## Co (paramagnetic, Curie point to 1300 C, for Zn)
Experimental results
diffusion prefactor D0: 0.08 cm²/s

## U (α, for U, 853 to 923 K)
Experimental results
diffusion prefactor D0: 0.002 cm²/s

## U (for Fe, 1060 to 1263 K)
Experimental results
diffusion prefactor D0: 0.000269 cm²/s

## Zr0.88Al0.12 (interdiffusion, for Al, 1373 to 1573 K)
Experimental results
diffusion prefactor D0: 0.052 cm²/s

## Ag0.564Mg0.436 (Pm-3m, B2, for Ag, 823 to 973 K)
Experimental results
diffusion prefactor D0: 0.65 cm²/s

## Si (positive-vacancy component, scales with p/ni, for B)
Experimental results
diffusion prefactor D0: 0.76 cm²/s

## Ti (polycrystal, β, second of two listed Arrhenius terms, for Nb, 1273 to 1873 K)
Experimental results
diffusion prefactor D0: 20 cm²/s

## Co0.92Ni0.08 (for Co)
Experimental results
diffusion prefactor D0: 124 cm²/s

## Th (β, chemical diffusion, 50-400 ppm N, for N, 1723 to 1988 K)
Experimental results
diffusion prefactor D0: 0.0032 cm²/s

## Cr0.2Ni0.8 (polycrystal, for Cr, 1123 to 1473 K)
Experimental results
diffusion prefactor D0: 0.61 cm²/s

## Pr (for Au, 880 to 1020 K)
Experimental results
diffusion prefactor D0: 0.043 cm²/s

## GaAs (self-diffusion, for As)
Experimental results
diffusion prefactor D0: 0.00055 cm²/s

## Pd (Fm-3m, fcc, dilute concentration, for D)
Experimental results
diffusion prefactor D0: 0.0017 cm²/s

## Pb0.128Tl0.872 (for Pb, 480 to 504 K)
Experimental results
diffusion prefactor D0: 17 cm²/s

## PbCl2 (powder, pressed powder, for Pb, 453 to 543 K)
Experimental results
diffusion prefactor D0: 120 cm²/s

## Hf (α, for Hf, along c, 1493 to 1883 K)
Experimental results
diffusion prefactor D0: 0.86 cm²/s